Laboratory data

Experiments find that CsNiF3 (R-3m, 9L perovskite, BaRuO3 type, metastable high-pressure form I) has a unit cell of a = 6.147 Å, c = 22.35 Å.
Experiment gives NaSb(OH)6 a unit cell of a = 8.03 Å, c = 7.9 Å.
Experiments find that InSnPb2BiS7 (abramovite, pseudo-tetragonal subcell, triclinic, noncommensurate structure) has a unit cell of a = 23.4 Å, b = 5.77 Å, c = 5.83 Å.
Experiments find that NaH (cF8) has a unit cell of a = 4.89 Å.
Experiment gives NiSb (P63/mmc, breithauptite, NiAs type) a unit cell of a = 3.907 Å.
Experiment gives U (β, high-temperature phase) a unit cell of c = 5.656 Å.
Experiment gives Ag0.63Ce3S2.63Cl0.37(SiS4) (hexagonal) a unit cell of a = 10.29 Å, c = 5.733 Å.
Experiments find that Sm3NbO7 (pyrochlore-type cell, probably defect fluorite structure) has a unit cell of a = 10.72 Å.